formula	density (experimental) [g/cm³]
Pb2P2O7 (P-1)	6.52
Mn3O4 (body-centred tetragonal)	4.84
Na2PtBr6(H2O)6 (triclinic)	3.323
V (bcc)	6.1
Pb8Al4Si8O20(SO4)2(CO3)4(OH)8 (kegelite, from X-ray cell)	4.76
KPF6 (Pa-3, α, cubic)	2.591
SrI2(H2O)6	2.7
Na2Ca9(SiO4)(PO4)4(SO4)F2 (hexagonal, experimental, sintered product)	3.1
P4S7 (P21/c)	2.19
Mg3(SiO4)F1.8(OH)0.2 (Pnma, norbergite, from X-ray cell)	3.186
Rb2LiLaBr6 (Ce-doped)	3.9
UO2 (uraninite, natural mineral)	10.6
SrSO4 (celestine)	4
Gd2S3	6.15
CaSiO3 (wollastonite-2M, calculated from X-ray cell)	2.92
Al(OH)3 (powder, pigment, from specific gravity)	2.45
Bi2Se3 (R-3m, tetradymite, solid at the melting point, 979 K)	7.27
SrEu2Fe2O7 (P42/mnm)	6.65
Ba7Ga4Sb9 (orthorhombic, calculated from X-ray cell)	5.58
NiS (R3m, millerite)	5.41
Cu5FeS4 (P-421c, low-bornite, tetragonal, 298 K)	5.091
CePO4 (monazite, natural mineral, mixed rare earths)	5.31
Cd (initial density of shock-test sample)	8.639
P4S10 (triclinic, 290 K)	2.09
CaMoO4 (I41/a, scheelite, 298 K)	4.256
Li2CO3 (C2/c, monoclinic)	2.11
Be2FeY2Si2O10 (gadolinite, monoclinic, natural mineral)	4.4
PbI2 (powder, hexagonal, 298 K)	6.097
RbCl (Fm-3m, NaCl structure, 295 K)	2.7985
Fe3O4 (Fd-3m, inverse spinel, 298 K)	5.238
Pr (ABAC hexagonal, 298 K)	6.77
Al4Si4O10(OH)8 (kaolinite, natural mineral, given as specific gravity)	2.6